The accepted value for the bandgap of BeO is about 10.6 eV.

The bandgap of BaO is approximately 4.0 eV.